As measured, NaNO2 (sign convention uncertain) is found to have a piezoelectric coefficient d24 of -20 pC/N.